Reported measurements

- Ca2SiO4 (Pnma, olivine, mean of M(2) octahedron, for Ca-O): bond length (experimental) 2.4 Å
- K2Tc2Cl6 (Cc, terminal Cl, for Tc-Cl): bond length (experimental) 2.4 Å
- Pb (Fm-3m, fcc, for Pb-Pb): bond length (experimental) 3.5 Å
- Cu2Mn3O8 (C2/m, monoclinic, shortest basal Cu-O distance, for Cu-O): bond length (experimental) 2 Å
- ZnO (four-coordinate metal, for Zn-O): bond length (experimental) 2 Å
- BiH(PO3)4 (one long terminal bond, probably P-OH, for P-O): bond length (experimental) 1.5 Å
- K4Si4 (for Si-Si): bond length (experimental) 2.5 Å
- K3Mn(CN)6 (P21/c, MDO2 monoclinic, Mn-C(1), longest of three, for Mn-C): bond length (experimental) 2 Å
- Cs2Au2Cl6 (in [AuCl4]- unit, Au(III), for Au-Cl): bond length (experimental) 2.3 Å
- Sn (gray, for Sn-Sn): bond length (experimental) 2.8 Å
- SnTaS2 (P63/mmc, for Ta-S): bond length (experimental) 2.5 Å
- Cu2Ca2Si3O10(H2O)2 (kinoite, Cu(2) site, to H2O, square-planar bond, for Cu-O): bond length (experimental) 2 Å
- Yb2O3 (Mn2O3 type, mean M-O distance, six-coordinate metal, for Yb-O): bond length (experimental) 2.2 Å
- Sn (diamond structure, for Sn-Sn): bond length (experimental) 2.8 Å
- Cs (Im-3m, bcc, for Cs-Cs, 5 K): bond length (experimental) 5.2 Å
- Zn3(BO3)2 (C2/c, monoclinic, Zn(3)-O(4), for Zn-O): bond length (experimental) 1.9 Å
- BaO (octahedral Ba, 6 O, for Ba-O): bond length (experimental) 2.8 Å
- Tl2Mo6Se6 (P63/m, shortest Mo-Mo, for Mo-Mo): bond length (experimental) 2.7 Å
- CaBe2P2O8 (P21/c, hurlbutite, Ca-O5, for Ca-O): bond length (experimental) 2.4 Å
- ZnS (zincblende or wurtzite form, not distinguished, for Zn-S): bond length (experimental) 2.4 Å
- Al (face-centered cubic, for Al-Al): bond length (experimental) 2.9 Å
- YAl3 (R-3m, powder, BaPb3 type, for Al-Al): bond length (experimental) 2.7 Å
- Gd (P63/mmc, hcp, Mg type, mean of in-plane and out-of-plane neighbour distances, for Gd-Gd): bond length (experimental) 3.6 Å
- LiAlSiO4 (β-eucryptite, mean, tetrahedral Al1 site, for Al-O): bond length (experimental) 1.8 Å
- Li2Pd3B (P4332, for Pd-B): bond length (experimental) 2.1 Å
- Ni(UO2)2(VO4)2(H2O)4 (Pnma, for U-O): bond length (experimental) 1.8 Å
- Cd0.66Mn2.34Fe(PO4)3 (mean of P1 tetrahedron, for P-O): bond length (experimental) 1.5 Å
- TiO2 (P42/mnm, tetragonal, for Ti-O): bond length (experimental) 2 Å
- Mn2SiO4 (tephroite (olivine), mean of six, M1 site, for Mn-O): bond length (experimental) 2.2 Å
- CsMnCl3(H2O)2 (bridging Cl, for Mn-Cl): bond length (experimental) 2.6 Å
- FeS2 (Pnnm, marcasite, for S-S): bond length (experimental) 2.2 Å
- Co(NH3)6ZnCl4Cl (Pnma, to Cl(2) site, for Zn-Cl): bond length (experimental) 2.3 Å